Values from experiment

formula	unit cell (measured)
TlI (Pm-3m, CsCl type)	a = 4.21 Å
C (carbyne C VIII)	a = 9.1 Å, c = 14.82 Å
Dy6MnGe2S14 (hexagonal)	c = 5.75 Å
Dy3TlC (Pm-3m, perovskite)	a = 4.88 Å
Sr10(PO4)6F2 (P63/m, apatite)	c = 7.28 Å
Bi2Sr2CaCu2O8 (Bi2212)	a = 5.41 Å, b = 5.42 Å, c = 30.89 Å
Na2Th(WO4)3 (monoclinic, monoclinic cell, symmetry tentative)	a = 15.88 Å, b = 11.57 Å, c = 15.85 Å
UO2 (Fm-3m, CaF2 type)	a = 5.46 Å
Yb(OH)3 (P63/m)	a = 6.2 Å, c = 3.46 Å
NiWO4 (monoclinic)	b = 5.67 Å, c = 4.94 Å
Sr(Cr0.5Mo0.5)O3 (perovskite, (NH4)3FeF6 type)	a = 7.82 Å
Li2CaSiO4 (I-42m, tetragonal I-42m)	a = 5.05 Å, c = 6.49 Å
Na6Pb4(BeF4)6F2 (P63/m, apatite)	c = 7.03 Å
Au61.2Sn23.9Dy15.2 (1/1 approximant, Tsai-type)	a = 14.9 Å
TiAs (NiAs type)	a = 3.64 Å
Al2O3 (ι)	a = 7.73 Å, b = 7.78 Å, c = 2.92 Å
YbTe	a = 6.36 Å
K3TiTa7O21 (P63/mcm, hexagonal)	a = 9.1 Å, c = 12.06 Å
Cs12O3 (173 K)	a = 16.82 Å, b = 20.52 Å, c = 12.37 Å
NiHPO4(H2O)7 (powder, orthorhombic)	a = 6.94 Å, b = 6.11 Å, c = 11.17 Å
LaFe12B6 (R-3m, SrNi12B6 type, 298 K)	c = 7.61 Å
NiAl (β, cubic)	a = 2.89 Å
ZnAl2O4 (Fd-3m, spinel)	a = 8.08 Å
Cs3.8Ca1.2Al6.1Si29.7O72(H2O)19 (clinoptilolite (heulandite type), Cs-exchanged)	a = 17.69 Å, b = 17.95 Å, c = 7.4 Å
LaZn (Pm-3m, CsCl type, 298 K)	a = 3.76 Å
Ho (293 K)	a = 3.58 Å, c = 5.62 Å
Cu2ZnGeTe4 (reported as stannite, Cu/Zn disorder likely)	c = 11.92 Å
Tb1.32Pb1.68Ge1.67Se7 (hexagonal)	a = 10.41 Å, c = 6.64 Å
EuMnO3 (orthorhombic)	b = 5.85 Å, c = 7.45 Å
Pt2MnAl (Fm-3m, L2_1, some L1_0 phase present)	a = 6.24 Å
CaAl2Si2O8 (anorthite)	a = 8.18 Å, b = 12.88 Å, c = 14.17 Å
Bi(Bi2S3)9I3	a = 15.63 Å, c = 4.02 Å